Values from experiment

CrCl3 (from specific heat at T near half the Debye temperature, calorimetric) by measurement -> Debye temperature 100 K
Tl4SnTe3 (polycrystal) by measurement -> Debye temperature 118 K
Ni (effective value at T near half the Debye temperature, calorimetric) by measurement -> Debye temperature 440 K
Si by measurement -> Debye temperature 661 K